formula & method & melting point [°C] \\
\hline
VN (cubic, approximate) & experiment & 2050 \\
Mg(NO2)2(H2O)6 & experiment & 29.5 \\
WSi2 (tetragonal) & experiment & 2156 \\
Na5Dy9F32 (congruent) & experiment & 1020 \\
CaBr2 & experiment & 760 \\
(NPF2)8 (cyclic octamer) & experiment & -16.9 \\
Na2CrO4(H2O)10 (incongruent) & experiment & 19.92 \\
ONF3 (solid) & experiment & -160 \\
Al (commercial purity (2S)) & experiment & 660.2 \\
S (rhombic α) & experiment & 112.8 \\
V3Si & experiment & 1925 \\
Tl4PbTe3 (congruent) & experiment & 575 \\
K & experiment & 59.7 \\
Rb (bcc) & experiment & 38.5 \\
K2CrO4 & experiment & 971 \\
MoSi2 (tetragonal) & experiment & 2030 \\
Cu3BiS3 (high wittichenite, incongruent) & experiment & 527 \\
COF2 & experiment & -114 \\
CoSe (hexagonal) & experiment & 1055 \\
Mg2Si (cubic) & experiment & 1102 \\
Zn(NO3)2(H2O)2 (congruent) & experiment & 54 \\
Tl (bcc) & experiment & 303 \\
CsSnI3 (α) & experiment & 467 \\
MgTiO3 (geikielite) & experiment & 1630 \\